compound, source, linear thermal expansion coefficient [10⁻⁶/K]
"Ag2S (P21/c, acanthite, bulk, 298 K)", measured, 16.8
"ZrO2 (tetragonal, approximate)", measured, 12.8
ZrB2, measured, 5.68
GaAs (300 K), measured, 5.98
Fe (773 K), measured, 16
"Tc (P63/mmc, polycrystal, hcp, 150 to 298 K)", measured, 7.05
"Ga (averaged over directions, 100 K)", measured, 15.7
"ZrB2 (hexagonal, 298 to 1273 K)", measured, 6.8